CeSF (P4/nmm, powder, PbFCl type) | measured | unit cell c = 6.94 Å